TaN by measurement -> microindentation hardness 1994 kgf/mm²
CuGe2P3 (F-43m, sphalerite, H50 microhardness) by measurement -> microindentation hardness 850 kgf/mm²
Mn0.26Cr0.49S (Fm-3m, α, quenched solid solution) by measurement -> microindentation hardness 450 kgf/mm²
MoB (β) by measurement -> microindentation hardness 1200 kgf/mm²
Cr3Si by measurement -> microindentation hardness 1005 kgf/mm²
TbB6 (100 g load) by measurement -> microindentation hardness 2300 kgf/mm²
ZrC by measurement -> microindentation hardness 2100 kgf/mm²
Cr3C2 (orthorhombic, load 50 g) by measurement -> microindentation hardness 2700 kgf/mm²
WSi2 (load 50 g) by measurement -> microindentation hardness 1074 kgf/mm²
NbC (film, vapour-deposited at 550 C) by measurement -> microindentation hardness 2300 kgf/mm²
Cr7C3 (orthorhombic, 50 g load) by measurement -> microindentation hardness 1450 kgf/mm²
Pd0.758Ni0.242 (film, electrodeposited from aminochloride bath, 100 g load) by measurement -> microindentation hardness 270 kgf/mm²
TaC0.82 (load 50 g) by measurement -> microindentation hardness 2310 kgf/mm²
Fe (film, deposited at 400 °C, 298 K) by measurement -> microindentation hardness 120 kgf/mm²
HfB2 (hexagonal) by measurement -> microindentation hardness 2890 kgf/mm²
ZrB2 (hexagonal) by measurement -> microindentation hardness 1900 kgf/mm²